According to lab measurements, Ba2SiO4 (orthorhombic) has a unit cell of b = 10.199 Å.